Values from experiment

composition & method & effective paramagnetic moment [μB] \\
\hline
AmO2 (apparent moment at room temperature, for Am, 298 K) & experiment & 1.4 \\
K2ReI6 (from Curie-Weiss law with Weiss constant of 70 degrees, for Re) & experiment & 3.57 \\
TbH2.08 (for Tb) & experiment & 9.4 \\
Fe (bcc, for Fe) & experiment & 3.2 \\
FeCl2 (Curie-Weiss fit above about 100 K, for Fe) & experiment & 5.38 \\
TiCl2 (for Ti, 300 K) & experiment & 1.08 \\
DyAlGa (P6/mmm, AlB2 type, for Dy) & experiment & 10.8 \\
PuF3 (magnetically concentrated, for Pu) & experiment & 1.2 \\
Cs2CoCl4 (for Co, along principal axis 3, 83.8 K) & experiment & 4.29 \\
Cs2CoCl4 (for Co, 300 K) & experiment & 4.3 \\
Cs2CoF6 (for Co, 90 K) & experiment & 2.46 \\
PrFe4P12 (Im-3, filled skutterudite, for Pr) & experiment & 3.63 \\
CoS2 (for Co) & experiment & 1.85 \\
PrNi2B2C (for Pr, in the basal plane) & experiment & 3.465 \\
Gd (Curie-Weiss fit above 400 K, for Gd) & experiment & 7.98 \\
NdNiGe2 (Cmcm, CeNiSi2 type, for Nd) & experiment & 3.74 \\
UOS (P4/nmm, PbFCl type, Curie-Weiss fit above 450 K transition, for U) & experiment & 3.13 \\
CoO (Co2+ ion, for Co) & experiment & 5.1 \\
Dy0.2Er0.8Al2 (average over both rare earths) & experiment & 9.85 \\
CaLaBaCu2.88Fe0.12O7 (Curie-Weiss fit 80-300 K, whole moment assigned to Fe, for Fe) & experiment & 4.885 \\
CoF2 (for Co) & experiment & 5.15 \\
TbRu2Ge2 (for Tb) & experiment & 10.9 \\
NH4Fe(SO4)2(H2O)12 (from susceptibility at 120 K, diamagnetic correction applied, for Fe, 120 K) & experiment & 5.91 \\
Gd2(SO4)3(H2O)8 (for Gd) & experiment & 7.95 \\